## Nb0.019Ta0.981 (provisional smoothed values, annealed, 1000 K)
Lab-measured results
linear thermal expansion coefficient: 7.3 10⁻⁶/K

## Sb (linear term at 0 C of quadratic fit to measured length, 273 K)
Lab-measured results
linear thermal expansion coefficient: 9.23 10⁻⁶/K

## Al (mean from 0 °C, 273.15 to 573.15 K)
Lab-measured results
linear thermal expansion coefficient: 25.5 10⁻⁶/K

## Ca5(PO4)3F (apatite, along c, 298 to 1100 K)
Lab-measured results
linear thermal expansion coefficient: 11.3 10⁻⁶/K